Values from experiment

Ba2YBiO6 (perovskite-type) | lab-measured | unit cell a = 8.549 Å
BN (B12) | lab-measured | unit cell a = 2.51 Å, c = 6.69 Å
Nd2O3 (P-3m1, A-type) | lab-measured | unit cell a = 3.831 Å, c = 5.999 Å
CsHgCl3 (tetragonal perovskite type) | lab-measured | unit cell a = 5.44 Å
TbInAu (P-62m, powder, Fe2P type) | lab-measured | unit cell c = 3.951 Å
Hg (tetragonal) | lab-measured | unit cell a = 4 Å
RhBe6.6 (hexagonal) | lab-measured | unit cell a = 4.191 Å, c = 10.886 Å
CuS (covellite) | lab-measured | unit cell a = 3.796 Å, c = 16.36 Å